Ir₄Si₁₀Y₅ has no band gap: it is a metal. How wide is the band gap in CuGaSe₂? It's about 1.68 eV.